Q: What density has been measured for NiGaF5(H2O)7?
A: 2.5 g/cm³.

Task: give the experimental result for EuBr2.
Answer: density 5.4 g/cm³

Q: What density has been measured for Fe0.362Co0.638?
A: 8.2 g/cm³.